Values from experiment

[experimental] Ge (double acceptor, second ionisation level, for Zn): defect level above the valence band = 0.09 eV
[experimental] Si (ion-implanted impurity, for Fe): defect level above the valence band = 0.4 eV
[experimental] ZnTe (film, acceptor, Zn site, from e-A luminescence line with gap taken as 2.394 eV, for Ag, 4.5 K): defect level above the valence band = 0.124 eV
[experimental] Si (interstitial Fe at second-neighbour site, for Fe-In pair): defect level above the valence band = 0.15 eV
[experimental] GaP (deep acceptor, for Ni): defect level above the valence band = 0.5 eV
[experimental] Si (0/+ transition, for divacancy): defect level above the valence band = 0.21 eV
[experimental] Ge (for Cu): defect level above the valence band = 0.04 eV
[experimental] ZnO (acceptor, Li on Zn site, approximate, for Li): defect level above the valence band = 0.8 eV
[experimental] Ge (for In): defect level above the valence band = 0.0112 eV
[experimental] Si (donor, irradiated bulk Si, for C interstitial-O interstitial pair): defect level above the valence band = 0.35 eV
[experimental] SiC (F-43m, 3C, acceptor, for B): defect level above the valence band = 0.7 eV
[experimental] C (Fd-3m, diamond, acceptor, activation energy at B concentration 1e18 cm-3, for B): defect level above the valence band = 0.35 eV
[experimental] Ge (acceptor, first level of substitutional Cu, for Cu): defect level above the valence band = 0.04 eV
[experimental] CdTe (deep acceptor, doubly negative vacancy, possibly with an impurity, for Cd vacancy): defect level above the valence band = 0.78 eV
[experimental] CdSe (acceptor, for Na): defect level above the valence band = 0.109 eV
[experimental] GaAs (acceptor, for Cu-Te complex): defect level above the valence band = 0.19 eV
[experimental] Ge (acceptor, lowest level, for Cu): defect level above the valence band = 0.04 eV
[experimental] Si (0/+ transition, for vacancy-boron pair): defect level above the valence band = 0.45 eV
[experimental] Si (p-type, electron-irradiated at low temperature, for interstitial-oxygen complex): defect level above the valence band = 0.29 eV
[experimental] Si (interstitial Fe, for Fe): defect level above the valence band = 0.38 eV
[experimental] GaAs (acceptor, on As site, for Ge): defect level above the valence band = 0.0404 eV
[experimental] Si (quenched, float zone, for Cu): defect level above the valence band = 0.41 eV
[experimental] Ge (acceptor, for Cu): defect level above the valence band = 0.32 eV
[experimental] Cu2O (Pn-3m, cuprite, acceptor, for vacancy, 298 K): defect level above the valence band = 0.4 eV
[experimental] InP (acceptor, neutral Co/Co2+, for Co): defect level above the valence band = 0.24 eV
[experimental] Si (metastable defect, for interstitial C-substitutional C pair): defect level above the valence band = 0.09 eV
[experimental] GaAs (film, acceptor, epitaxial, for Ni): defect level above the valence band = 0.21 eV
[experimental] GaN (acceptor, second of four Zn levels, for Zn): defect level above the valence band = 0.65 eV
[experimental] Si (B-line, ion-implanted, annealed 550-700 °C, for Si interstitial cluster): defect level above the valence band = 0.33 eV
[experimental] GaN (deep acceptor, Mn3+/2+, for Mn): defect level above the valence band = 1.8 eV
[experimental] Si (for carbon-vacancy-multiple oxygen complex): defect level above the valence band = 0.45 eV
[experimental] ZnTe (acceptor, Zn site, for Cu): defect level above the valence band = 0.15 eV